Reported measurements

composition, source, refractive index
"KBF4 (rhombic, middle principal value)", experimental, 1.3
"Ar (at 589 nm, solid, 20 K)", experimental, 1.3
"HCaPO4(H2O)2 (at 589 nm, middle principal value)", experimental, 1.5
"CaSiO3 (at 589 nm, wollastonite, single value)", experimental, 1.6
"Mg3B7O13Cl (at 589 nm, boracite, orthorhombic, middle principal value)", experimental, 1.7
"Gd2(MoO4)3 (at 546 nm, β, along b)", experimental, 1.9
"Na2Al2Si3O10(H2O)2 (at 535 nm, natrolite, greatest principal value)", experimental, 1.5
"Na3HP2O6(H2O)9 (at 535 nm, greatest principal value)", experimental, 1.5
"Fe3(PO4)2(H2O)8 (at 589 nm, vivianite, greatest principal value)", experimental, 1.7
"Pr2O2SO4 (at 589 nm, greatest principal value)", experimental, 1.9
Si (at 32000 nm), experimental, 3.4
"LiF (average index, visible region)", experimental, 1.4